Measured properties

AlN (whisker, along its axis) by measurement -> Young's modulus 344.5 GPa
Ti (polycrystal, commercially pure, 99.5% Ti, wrought, 298 K) by measurement -> Young's modulus 102.7 GPa